Laboratory data

compound, source, magnetic anisotropy constant [MJ/m³]
"Fe2O3 (γ, K1, typical value)", measured, -0.005
"Fe0.45Pd0.55 (P4/mmm, L1_0, uniaxial Ku, ordered, approximate, 4.2 K)", measured, 1.7
"CuFe2O4 (spinel, quenched)", measured, -0.0063
"Co (P63/mmc, hcp, 298 K)", measured, 0.45
"NiFe2O4 (Fd-3m, spinel, 300 K)", measured, -0.0062
Ni0.75Fe2.25O4 (88 K), measured, -0.005
(MnO)27(MgO)30(Fe2O3)43 (300 K), measured, -0.00098
"BaCo1.5Fe16.5O27 (P63/mmc, W-type hexaferrite, K1, 77 K)", measured, -0.5